Measured properties

Na0.784Ca0.216Al1.216Si2.784O8 (at 589 nm, plagioclase (oligoclase), low-temperature, greatest principal value) by measurement -> refractive index 1.5